| composition | static permittivity, measured |
|---|---|
| Bi24Fe2O39 (film, sputtered, annealed at or below 450 C, on platinized silicon) | 113 |
| ZnS (P63mc, wurtzite, along c, 300 K) | 9.6 |
| GaAs (at 10 GHz, high-resistivity (>10^3 ohm m)) | 13 |
| PbTiO3 (ceramic, bulk) | 190 |
| Ta2O5 (film, approximate literature value) | 25 |
| MgF2 (microwave, hundreds of MHz to tens of GHz) | 5.1 |
| BiNbO4 (ceramic, sintered at 920 C with ZnO-B2O3 aid, microwave frequency) | 41 |
| HIO3 (α, along a) | 7.5 |
| Bi2S3 (in the basal plane) | 38 |
| CdS (hexagonal (6mm), unclamped, in the basal plane) | 9.35 |
| GaAs (cubic, at 10 kHz, 298 K) | 12.5 |
| TiO2 (film) | 95 |